By experiment, one obtains for CaCO3 (calcite, typical rounded value, at MHz to GHz) a static permittivity of 8.

By experiment, one obtains for Ba11TiNb8O33 (ceramic, microwave frequency) a static permittivity of 42.3.

By experiment, one obtains for Sr2Nb2O7 (component 11, at 1 kHz, along a, 298 K) a static permittivity of 75.

By experiment, one obtains for CaSO4 (anhydrite) a static permittivity of 6.5.

Measurements on SrTiO3 (cubic, 298 K) yield a static permittivity of 320.

By experiment, one obtains for La3Ga5.5Ta0.5O14 (langatate, along a) a static permittivity of 18.27.

Measurements on NaNO2 (largest value, 300 K) yield a static permittivity of 8.

Measurements on PbNb2O6 (ceramic, about 93% dense, sintered at 1250 C, 298 K) yield a static permittivity of 340.

By experiment, one obtains for SiO2 (amorphous, film, sputtered thin-film capacitor dielectric) a static permittivity of 3.8.

Measurements on LiGaO2 (orthorhombic, unclamped, along y) yield a static permittivity of 6.18.

By experiment, one obtains for Ba0.7Sr0.3TiO3 (ceramic, bulk ceramic, approximate) a static permittivity of 2500.

Measurements on Si3N4 (ceramic, 300 K) yield a static permittivity of 6.1.

Measurements on Ba0.75Sr0.25TiO3 (ceramic, at 10 kHz, 298 K) yield a static permittivity of 4090.

By experiment, one obtains for Ga0.1Al0.9PO4 (clamped, at 30 MHz, along a) a static permittivity of 5.34.

Measurements on InI (orthorhombic, 298 K) yield a static permittivity of 26.

Measurements on BeO (ceramic, at 1 MHz, substrate ceramic, density 2.85 g/cm3) yield a static permittivity of 6.7.

By experiment, one obtains for Y2Ba0.7Sr0.3CuO5 (ceramic, microwave frequency) a static permittivity of 12.9.

Measurements on Pb0.7Ca0.3TiO3 (film, epitaxial, sputtered, on Pt on MgO, along [001]) yield a static permittivity of 290.

Measurements on Ba(Zn0.5W0.5)O3 (ceramic, at 8 GHz) yield a static permittivity of 28.1.

Measurements on Ba3.9La9.4Ti18O54 (ceramic, microwave frequency, hot-pressed) yield a static permittivity of 102.

Measurements on Sm2Zr2O7 (ceramic) yield a static permittivity of 20.5.

By experiment, one obtains for Al2O3 (ceramic, at 1 GHz, 99.9% pure, 1073 K) a static permittivity of 10.7.

By experiment, one obtains for Al2O3 (corundum, at 60 Hz, 298 K) a static permittivity of 9.

By experiment, one obtains for Ge (low frequency) a static permittivity of 15.8.

By experiment, one obtains for BaTiO3 (unclamped, along c, 298 K) a static permittivity of 120.

Measurements on MgCo3Nb2O9 (ceramic, ordered corundum-type, at microwave frequencies) yield a static permittivity of 15.2.

Measurements on Hf2AlO5.5 (amorphous, film, solution-processed, Hf/Al = 2:1) yield a static permittivity of 12.1.

By experiment, one obtains for Al2O3 (polycrystal, at 1 MHz, before irradiation, 293 K) a static permittivity of 9.2.

By experiment, one obtains for InAs (cubic) a static permittivity of 15.2.

Measurements on Sr2Bi4Ti5O18 (ceramic, co-precipitation, 298 K) yield a static permittivity of 102.

By experiment, one obtains for GaAs (at 10 kHz, 298 K) a static permittivity of 12.5.

Measurements on InP (labelled high frequency) yield a static permittivity of 12.4.